Measured properties

By experiment, one obtains for Al (chemical diffusion, 0-0.5 at% Si, for Si, 738 to 873 K) an activation energy of diffusion of 127.8 kJ/mol.
Measurements on Ni (for C) yield an activation energy of diffusion of 142 kJ/mol.
By experiment, one obtains for Ti (beta, first of two exponential terms, for Mn, 1203 to 1923 K) an activation energy of diffusion of 141 kJ/mol.
Measurements on Ti (α, for Mn, along c, 878 to 1135 K) yield an activation energy of diffusion of 189.2 kJ/mol.
By experiment, one obtains for TmPO4 (I41/amd, zircon structure, 3He, synthetic, preferentially parallel to c, for He, along c) an activation energy of diffusion of 127 kJ/mol.
By experiment, one obtains for ZrSiO4 (zircon, dry, parallel and normal to c, for O, 1373 to 1773 K) an activation energy of diffusion of 448.3 kJ/mol.
Measurements on Zn (for Zn, in the basal plane, 513 to 691 K) yield an activation energy of diffusion of 96.3 kJ/mol.
Measurements on ZnO (for Zn, 1223 to 1643 K) yield an activation energy of diffusion of 307.73 kJ/mol.
Measurements on Si (for Ge, 1498 to 1598 K) yield an activation energy of diffusion of 453 kJ/mol.
Measurements on Ag (for As, 915 to 1213 K) yield an activation energy of diffusion of 150 kJ/mol.
By experiment, one obtains for Cr0.1Ni0.9 (polycrystal, for Cr, 1373 to 1543 K) an activation energy of diffusion of 278.4 kJ/mol.
By experiment, one obtains for Fe (Im-3m, polycrystal, α, paramagnetic, for Ni, 1054 to 1173 K) an activation energy of diffusion of 259.2 kJ/mol.
Measurements on YBa2Cu3O7 (lattice diffusion, for Y) yield an activation energy of diffusion of 1000 kJ/mol.
Measurements on ZnO (for Cu, 1373 to 1523 K) yield an activation energy of diffusion of 463.5 kJ/mol.
By experiment, one obtains for CaAl2Si2O8 (anorthite, dry, for O, along parallel to (010)) an activation energy of diffusion of 162 kJ/mol.
By experiment, one obtains for K (polycrystal, for Na, 273 to 335 K) an activation energy of diffusion of 31.19 kJ/mol.